| formula | thermal conductivity [W/(m K)], lab-measured |
|---|---|
| La2Zr1.8Ta0.2O7 (1273 K) | 1.4 |
| BeO (ceramic, 3-7% porosity, 293 K) | 209.3 |
| Cu2Ge0.5Sn0.5Se3 (solid solution, as synthesised, not annealed) | 3.56 |
| ZrC (Fm-3m, ceramic, rock salt, 1273 K) | 35 |
| SiC (ceramic, pressureless sintered, 3.12 g/cm3, 1273 K) | 50 |
| Pr | 11.72 |
| BaSi2 (approximate, 293 K) | 1.55 |
| Al2O3 (ceramic, 99% alumina, 298 K) | 35 |
| B4C (ceramic, 11B-enriched (99.52% 11B), 97% dense, 360 K) | 13 |
| Nb (293 K) | 51.9 |
| MnSi1.73 (total, higher manganese silicide, uncertainty 20%, 298 K) | 4.18 |
| PbS (1.5e+17 carriers per cm³, natural sample, carriers at 300 K, 100 K) | 5.5 |
| Al23O27N5 (ceramic, spinel-type ALON, 573 K) | 7.98 |
| Al6Si2O13 (ceramic, mullite, 3-10% porosity, 373 K) | 5.5 |
| Ag9GaS6 (argyrodite, lattice part, approximate, nearly constant over the measured temperature range) | 0.25 |
| Gd3Sc2Ga3O12 (Ia-3d, garnet) | 6 |
| MoSi2 (heating-element material, 293 K) | 63 |
| Pd (80 K) | 81 |
| GeTe (lattice part, Bi-doped, 800 K) | 1.6 |
| Eu | 13.4 |
| UO2 (ceramic, 3-10% porosity, 373 K) | 8.4 |
| Al2O3 (engineering material, density 3.8 g/cm3, 293 K) | 29 |
| Y (100 K) | 16 |
| Y3Al5O12 (undoped) | 10.4 |